compound & method & unit cell \\
\hline
PbSnS2 (teallite) & experiment & b = 4.28 Å, c = 11.33 Å \\
OsOF5 (orthorhombic) & experiment & a = 9.54 Å, b = 8.669 Å, c = 5.019 Å \\
SrCO3 & experiment & a = 5.13 Å, b = 8.417 Å \\
(NH4)2InCl5(H2O) & experiment & a = 14.1 Å, b = 10.17 Å, c = 7.16 Å \\